Measured properties

formula, source, bond length [Å]
"Sn (α, for Sn-Sn)", measured, 2.8
"Zr6I12 (average M-M distance within the M6 cluster, for Zr-Zr)", measured, 3.2
"Lu (close-packed hexagonal, for Lu-Lu, 298 K)", measured, 3.5
"Zn3CdS(BO2)6 (powder, boralite (sodalite type), for Zn-O)", measured, 2